Measured properties

Measurements on TbTiFe11 (4.2 K) yield a saturation moment per atom of 0.746 μB.

By experiment, one obtains for Y2.4Ca0.6Fe4.4Sn0.6O12 (Ia-3d, garnet, saturation moment per formula unit at 0 K, 0 K) a saturation moment per atom of 0.365 μB.

By experiment, one obtains for CuCr2Se4 (Fd-3m, spinel, 4 K) a saturation moment per atom of 0.706 μB.

Measurements on Fe0.252Pd0.748 yield a saturation moment per atom of 0.97 μB.

Measurements on Er (at ~0 K, easy axis 30° to c) yield a saturation moment per atom of 9.1 μB.

By experiment, one obtains for Lu2Fe17 (P63/mmc, Th2Ni17 type, 4.2 K) a saturation moment per atom of 1.83 μB.

By experiment, one obtains for Pr0.625Ca0.375MnO3 (field-induced ferromagnetic state at 7 T, low temperature; zero-field state is charge-ordered antiferromagnetic/ferromagnetic phase-separated) a saturation moment per atom of 0.69 μB.

Measurements on Fe0.9Cu0.1 (bcc, per Fe atom, extrapolated to 0 K, nanocrystalline metastable alloy, 0 K) yield a saturation moment per atom of 1.92 μB.

By experiment, one obtains for Mn4N (fcc) a saturation moment per atom of 0.228 μB.

Measurements on Au4V (at 44 kOe, ordered by annealing under compression, 4.2 K) yield a saturation moment per atom of 0.166 μB.

Measurements on Gd6Mn23 yield a saturation moment per atom of 1.73 μB.

By experiment, one obtains for Gd (from low-temperature saturation magnetisation) a saturation moment per atom of 7.6 μB.

Measurements on Co2FeSi (Fm-3m, L2_1, bulk, prepared at 1000 C, 5 K) yield a saturation moment per atom of 1.5 μB.

By experiment, one obtains for Ho (hcp, along b, 0 K) a saturation moment per atom of 10.34 μB.

Measurements on Tb0.4Dy0.6Al2 (4.2 K) yield a saturation moment per atom of 3.02 μB.

By experiment, one obtains for ErAl1.7Ni0.3 a saturation moment per atom of 2.18 μB.

Measurements on Fe (extrapolated to 0 K and infinite field, 0 K) yield a saturation moment per atom of 2.22 μB.

By experiment, one obtains for DyFe10Si2 (I4/mmm, ThMn12 type, 293 K) a saturation moment per atom of 0.838 μB.

By experiment, one obtains for Fe2.875Cr0.125Al0.5Si0.5 (spontaneous magnetisation at 300 K, 300 K) a saturation moment per atom of 1.05 μB.

By experiment, one obtains for CeCo12B6 (R-3m, at 2 T, 4 K) a saturation moment per atom of 0.24 μB.

Measurements on EuO (Fm-3m, NaCl type, 0 K) yield a saturation moment per atom of 3.5 μB.

By experiment, one obtains for Co2FeAl (Heusler) a saturation moment per atom of 1.3 μB.